Experiment gives Cs (3s, for Cs) a core-level binding energy of 1217 eV.

Experiment gives ZrO2 (film, Zr 3d3/2, sol-gel film, referenced to C 1s at 285 eV, for Zr) a core-level binding energy of 185 eV.

Experiment gives Na3CrO4 (Cr 2p level, for Cr) a core-level binding energy of 577.3 eV.

Experiments find that Fe3C (C 1s, for C) has a core-level binding energy of 283.9 eV.

Experiment gives LaH2.9 (5p3/2, for La) a core-level binding energy of 18.8 eV.

Experiments find that KF (3s, for K) has a core-level binding energy of 34.1 eV.

Experiment gives Sc (3s, for Sc) a core-level binding energy of 51.1 eV.

Experiment gives SiO2 (Si 2p, catalyst support silica, charge reference value, for Si) a core-level binding energy of 103.4 eV.